composition, source, resistivity [μΩ cm]
Cu77Ag8P15 (amorphous), measured, 136
"Zr75Cu19Al6 (amorphous, film)", measured, 160
"Hf (iodide hafnium with 0.7% Zr, 1273 K)", measured, 139
"Mo (ideal part, residual resistivity excluded, 273 K)", measured, 5.03
"Ga (orthorhombic, principal component rho11, 298 K)", measured, 54.3
"Ag (polycrystal, 298 K)", measured, 1.617
"Cu0.91Ge0.09 (annealed at 890 C for 24 h, 77 K)", measured, 24.36
"Pd (Fm-3m, fcc, 273 K)", measured, 10
"La (ideal, residual resistivity subtracted, 80 K)", measured, 29
"Pb (film, electrodeposited from fluoborate solution, 298 K)", measured, 22.9
Cd (footnoted temperature not shown), measured, 6.83
U3Si2 (tetragonal), measured, 150